- As (fitted to heat capacity near half the Dulong-Petit value, calorimetric): Debye temperature (lab-measured) 285 K
- Fe (from room-temperature elastic moduli, elastic, 298 K): Debye temperature (lab-measured) 474 K
- Hg (solid, moderate-temperature value): Debye temperature (lab-measured) 100 K
- PbTe (average over 20-260 K, calorimetric): Debye temperature (lab-measured) 130 K
- Ag (from elastic constants, elastic): Debye temperature (lab-measured) 212 K
- Al (from Bloch-Grüneisen fit, resistivity): Debye temperature (lab-measured) 383.5 K
- Si (from the -2 moment of the phonon spectrum (Debye-Waller type)): Debye temperature (lab-measured) 526 K
- Si: Debye temperature (lab-measured) 650 K
- Cu (fit to heat capacity over whole temperature range, calorimetric): Debye temperature (lab-measured) 309 K
- La0.5Sr0.5MnO3 (calorimetric): Debye temperature (lab-measured) 474 K
- Os (P63/mmc, hcp, calorimetric): Debye temperature (lab-measured) 467 K
- Zr (from low-temperature heat capacity, calorimetric): Debye temperature (lab-measured) 291 K